Laboratory data

formula, source, hole mass [m_e]
"PbTe (transverse, 298 K)", experimental, 0.02
"GaSb (F-43m, sphalerite, large uncertainty, 0.13, heavy holes)", experimental, 0.28
"CdTe (F-43m, zincblende, heavy holes)", experimental, 0.62
"PbTe (polycrystal, 1e+20 carriers per cm³, p-type, free-carrier optical mass, tentative value, two valence bands probably occupied, 298 K)", experimental, 0.3
"ZnO (polaron mass, in the basal plane)", experimental, 0.59
"Ge (magnetic field along [111], unirradiated, heavy holes, 4.2 K)", experimental, 0.38
PbS, experimental, 0.085
"HgSe (F-43m, zincblende, density-of-states)", experimental, 0.17
"GaN (P63mc, wurtzite)", experimental, 0.96
"AlSb (cubic (Td), light holes)", experimental, 0.11
"TlBr (polaron mass, X point, parallel to 100, along [100])", experimental, 0.55
"Ge (average hole mass from electrical measurements, 20 to 300 K)", experimental, 0.34
"In0.53Ga0.47As (F-43m, zincblende, light holes)", experimental, 0.05
"PbSe (band curvature mass, single valley, longitudinal, 298 K)", experimental, 0.095
"Ga2Te3 (F-43m, α, cubic)", experimental, 0.23
"Pb0.83Sn0.17Te (1e+20 carriers per cm³, electric susceptibility mass, p-type, 77 K)", experimental, 0.42